By experiment, one obtains for AlN (P63mc, wurtzite, for Al-N) a bond length of 1.89 Å. Measurements on SrCl2 (Fm-3m, fluorite, for Sr-Cl) yield a bond length of 3.021 Å. Measurements on KPt(NH3)Cl3 (Cl trans to NH3, for Pt-Cl) yield a bond length of 2.32 Å. By experiment, one obtains for Cu (atomic spacing in (100) surface, for Cu-Cu) a bond length of 2.55 Å. By experiment, one obtains for LiFePO4 (Pnma, olivine, shortest of distorted octahedron, for Li-O) a bond length of 2.087 Å. Measurements on Ti2AlN (211 MAX phase, for Ti-N, 10 K) yield a bond length of 2.086 Å. By experiment, one obtains for PbTeO3 (P41, tetragonal, shortest, for Te-O) a bond length of 1.84 Å. By experiment, one obtains for KCrO3F (scheelite type, for Cr-O) a bond length of 1.58 Å. Measurements on EuGdCuTe3 (Pnma, average over coordination polyhedron, for Cu-Te) yield a bond length of 2.666 Å. By experiment, one obtains for Mo6S6Br2 (shortest, within Mo6 cluster triangle, for Mo-Mo) a bond length of 2.719 Å. By experiment, one obtains for ZnF2(Pb5(CrO4)3SiO4)2 (P-1, hemihedrite, Si-O(13), for Si-O) a bond length of 1.63 Å. Measurements on CaCO3 (R-3c, calcite, for Ca-O) yield a bond length of 2.35 Å. Measurements on K3CrO8 (I-42m, shorter of two Cr-O distances, refined structure, for Cr-O) yield a bond length of 1.846 Å. Measurements on CoF2 (P42/mnm, rutile, the other two bonds, for Co-F) yield a bond length of 2.032 Å. By experiment, one obtains for TeO2 (β, equatorial, shortest Te-O, for Te-O) a bond length of 1.88 Å. By experiment, one obtains for Mn3Ta3O (eta-carbide (Fe3W3C type), mean distance, approximate composition, for Ta-O) a bond length of 2.08 Å. By experiment, one obtains for FNO (solid, for N-F, 128 K) a bond length of 1.65 Å. By experiment, one obtains for (NH4)2Ni(SO4)2(H2O)6 (P21/c, Tutton salt, shortest of three metal-water distances (M-O9), for Ni-O) a bond length of 2.04 Å. By experiment, one obtains for PuMn2 (Fd-3m, Cu2Mg type, for Pu-Mn) a bond length of 3.023 Å. By experiment, one obtains for NaY(SO4)2(H2O) (mean over 8 neighbours, for Na-O) a bond length of 2.549 Å. By experiment, one obtains for SiF4 (for Si-F) a bond length of 1.6 Å. Measurements on RhS2 (Pa-3, pyrite type, for Rh-S) yield a bond length of 2.33 Å. Measurements on KNO3 (II, shortest K-O, uncorrected for thermal motion, for K-O, 373 K) yield a bond length of 2.815 Å. By experiment, one obtains for ZnSb2O4 (for Sb-O) a bond length of 1.97 Å.